Reported measurements

Q: What band gap has been measured for GaAs0.6P0.4 (direct, 298 K)?
A: 1.94 eV.

Q: What band gap has been measured for MnSi1.7 (300 K)?
A: 0.66 eV.

Task: give the experimental result for GaSb (direct).
Answer: band gap 0.73 eV

Task: give the experimental result for Pb3As4S9 (baumhauerite).
Answer: band gap 1.9 eV

Q: What band gap has been measured for Y2O3 (host lattice of Eu-doped phosphor)?
A: 5.6 eV.

Task: give the experimental result for CdS (298 K).
Answer: band gap 2.45 eV

Q: What band gap has been measured for ZrO2 (film, XPS energy-loss onset, O 1s energy loss)?
A: 5.6 eV.

Task: give the experimental result for Bi2Se3 (rhombohedral).
Answer: band gap 0.28 eV